Reported measurements

Experiment gives TiO2 (approximate value, stoichiometric, below 1000 K, along a) an activation energy of ionic conduction of 2 eV.
Experiments find that PbI2 (high-temperature term of two-term fit) has an activation energy of ionic conduction of 1.29 eV.
Experiment gives AgAl11O17 (P63/mmc, β-alumina, for Ag) an activation energy of ionic conduction of 0.16 eV.
Experiment gives PbF2 (Fm-3m, fluorite, intrinsic, for F, 403 to 503 K) an activation energy of ionic conduction of 0.78 eV.
Experiment gives La9.33Si5.9Ti0.1O26 (ceramic, apatite, total conductivity (grain plus grain boundary), low-density sintered, for O, 873 to 973 K) an activation energy of ionic conduction of 1.062 eV.
Experiments find that LiCl (polycrystal, high-temperature region, 673 to 823 K) has an activation energy of ionic conduction of 1.42 eV.
Experiments find that CuBr (β, for Cu, 694 to 743 K) has an activation energy of ionic conduction of 0.2551 eV.
Experiments find that Li4Zn(SO4)3 (non-cubic, high-temperature phase, from sigma*T, for Li) has an activation energy of ionic conduction of 0.36 eV.
Experiments find that TlCl has an activation energy of ionic conduction of 0.88758 eV.
Experiment gives Li6PS5Cl (argyrodite, for Li) an activation energy of ionic conduction of 0.22 eV.
Experiments find that KI (intrinsic, anion vacancies, for I) has an activation energy of ionic conduction of 2.28 eV.
Experiment gives Na3Zr2(SiO4)2(PO4) (ceramic, NASICON-type, for Na) an activation energy of ionic conduction of 0.29 eV.